compound & method & piezoelectric coefficient e11 [C/m²] \\
\hline
SiO2 (α-quartz, 300 K) & experiment & 0.17 \\
SiO2 (quartz, rotated AT-cut plate axes, not standard crystal axes) & experiment & 0.171 \\
Ca3TaGa3Si2O14 (langasite type, 290 K) & experiment & -0.41 \\
La3Ga5.5Ta0.5O14 (langasite type) & experiment & -0.456 \\
BaMgF4 (isothermal, 293 K) & experiment & 0.61 \\
SiO2 (α quartz) & experiment & 0.17 \\
SiO2 (quartz) & experiment & 0.164 \\
AlPO4 (berlinite) & experiment & -0.3 \\
SiO2 (quartz, right-handed quartz, 298 K) & experiment & 0.171 \\